composition & method & Young's modulus [GPa] \\
\hline
Fe (whisker, along fibre axis) & experiment & 193 \\
Al (polycrystal, 99.5% purity) & experiment & 69.6 \\